Experiment gives MnCl2 (from polynomial fit to data, 298.15 K) a heat capacity of 73.086 J/(mol K).

Experiments find that NiSO4(H2O)6 (α) has a heat capacity of 327.9 J/(mol K).

Experiments find that MnO2 (298 K) has a heat capacity of 54.4 J/(mol K).

Experiments find that CuO (295 K) has a heat capacity of 43.46 J/(mol K).

Experiments find that Si (298 K) has a heat capacity of 19.789 J/(mol K).

Experiment gives MgSiO3 (enstatite, 298 K) a heat capacity of 81.84 J/(mol K).

Experiment gives Tl (hexagonal) a heat capacity of 26.6 J/(mol K).

Experiments find that TeCl4 (298 K) has a heat capacity of 138 J/(mol K).